{"formula": "AlAs (for Zn, 830 K)", "source": "measured", "diffusion coefficient [cm²/s]": 9e-11}
{"formula": "GaAs (n-type, for Cu, 773 K)", "source": "measured", "diffusion coefficient [cm²/s]": 1.5e-07}
{"formula": "La0.6Sr0.4Co0.8Ni0.2O3 (perovskite, tracer, oxygen-nonstoichiometric O3-x, for O, 973 K)", "source": "measured", "diffusion coefficient [cm²/s]": 3e-08}
{"formula": "ZnSe (approximate value, for In, 1213 K)", "source": "measured", "diffusion coefficient [cm²/s]": 2e-12}
{"formula": "Fe (Fe-0.6 wt% C alloy, no rare earth, mean of five profiles, for C, 1193 K)", "source": "measured", "diffusion coefficient [cm²/s]": 1.51e-07}
{"formula": "Al2O3 (ruby, doped with 0.5 mass% Cr, for Fe, 1473 K)", "source": "measured", "diffusion coefficient [cm²/s]": 3.73e-14}
{"formula": "Fe (for C, 1223 K)", "source": "measured", "diffusion coefficient [cm²/s]": 1.4e-07}
{"formula": "Ge (for Fe, 1073 K)", "source": "measured", "diffusion coefficient [cm²/s]": 6e-07}
{"formula": "Si (for B, 1323 K)", "source": "measured", "diffusion coefficient [cm²/s]": 3.3e-14}
{"formula": "Pb (fcc, 2 at% Mg, for Mg, 493 K)", "source": "measured", "diffusion coefficient [cm²/s]": 1.2e-10}
{"formula": "Ti0.962Al0.038 (β, intrinsic diffusion, for Ti, 1523 K)", "source": "measured", "diffusion coefficient [cm²/s]": 4.61e-09}
{"formula": "Ag0.7745Zn0.2255 (effective (chemical) diffusion coefficient, for Zn, 1023 K)", "source": "measured", "diffusion coefficient [cm²/s]": 1.3e-08}
{"formula": "Si (for Ta, 1373 K)", "source": "measured", "diffusion coefficient [cm²/s]": 4e-14}
{"formula": "Si (intrinsic, inert Ar anneal, for B, 1273 K)", "source": "measured", "diffusion coefficient [cm²/s]": 1.28e-14}
{"formula": "Ti (Im-3m, β, for Ti, 1333.15 K)", "source": "measured", "diffusion coefficient [cm²/s]": 3.16e-09}
{"formula": "Fe (α, for C, 1058 K)", "source": "measured", "diffusion coefficient [cm²/s]": 2.11e-06}